Dy (at standard temperature, along a) was studied experimentally, and its resistivity equals 98.2 μΩ cm.